formula & method & density [g/cm³] \\
\hline
LiTiO2 (Fm-3m, powder, cubic, disordered Li and Ti) & experiment & 3.8 \\
Yb (298 K) & experiment & 7.02 \\
Ga2S3 (P63mc, β, disordered-vacancy wurtzite type) & experiment & 3.65 \\
LiTaO3 (R3c) & experiment & 7.45 \\
Tm2(SO4)3(H2O)8 (monoclinic) & experiment & 3.22 \\
MnS2 (Pa-3, hauerite, from X-ray cell) & experiment & 3.48 \\
Fe2SiO4 (fayalite) & experiment & 4.4 \\
TiP (hexagonal, 298 K) & experiment & 4.08 \\
Nd6NiGe2S14 (hexagonal, X-ray density) & experiment & 4.977 \\
Nb2N (hexagonal close-packed) & experiment & 8.31 \\
Al2Si2O5(OH)4 (kaolinite, specific gravity of mineral) & experiment & 2.62 \\
BN (cubic, theoretical (X-ray) density) & experiment & 3.45 \\
In2Br4 (Pnna) & experiment & 4.22 \\
NaOCN (293 K) & experiment & 1.937 \\
BaAl2Si3O10(H2O)4 (P-421m, edingtonite, tetragonal, natural mineral, Ice River, minor K, Na) & experiment & 2.72 \\
NaAlSiO4 (P63, nepheline) & experiment & 2.62 \\
CdSO4(H2O)1 (monoclinic, 293 K) & experiment & 3.786 \\
SiO2 (film, TEOS deposited at 700 C) & experiment & 2.2 \\
MgO(Al2O3)3.5 (spinel, 293 K) & experiment & 3.63 \\
Cu2O (Pn-3m, cuprite, given as specific gravity) & experiment & 6.1 \\
La2O3 & experiment & 6.51 \\
KNO3 (niter, orthorhombic) & experiment & 2.1 \\
NbCl5 (298 K) & experiment & 2.75 \\
Zn2SiO4 (R-3, willemite, from X-ray cell) & experiment & 4.221 \\
Ca2Mn2B4O7(OH)6 (Pbam, roweite) & experiment & 2.933 \\
NaAlSi2O6 (clinopyroxene) & experiment & 3.32 \\
Mn5H2(PO4)4(H2O)4 (hureaulite, natural, some Fe for Mn) & experiment & 3.15 \\
Ni & experiment & 8.92 \\
Al2O3 (ceramic, 99.5% purity) & experiment & 3.97 \\
AgCNO (Cmcm, orthorhombic, X-ray density) & experiment & 4.107 \\
BaSO4 (powder, barite, typical pigment, from specific gravity) & experiment & 4.4 \\
BeO (whisker) & experiment & 3.01 \\